When S (monoclinic) is measured, the unit cell is a = 10.922 Å, b = 10.982 Å, c = 11.042 Å.
When CaSO4(H2O)0.5 (P3121, bassanite, trigonal P3_121, subcell, Z = 3) is measured, the unit cell is a = 6.937 Å, c = 6.345 Å.
When CdSe (zincblende) is measured, the unit cell is a = 6.04 Å.
Researchers measured Fe4Be3(SiO4)3Te (cubic) and found that its unit cell is a = 8.369 Å.